## C (P63/mmc, graphite, specific gravity)
Experimental results
density: 2.23 g/cm³

## (CaO)2(Al2O3)(H2O)8 (β)
Experimental results
density: 1.98 g/cm³

## Co2N
Experimental results
density: 7.66 g/cm³

## CaB3O3(OH)5(H2O)4 (P21/m, inyoite)
Experimental results
density: 1.87 g/cm³